Measured properties

| formula | Néel temperature [K], measured |
|---|---|
| FeOOH (β) | 299 |
| Mn0.79V0.23O (Fm-3m, NaCl type, defective oxygen sublattice) | 175 |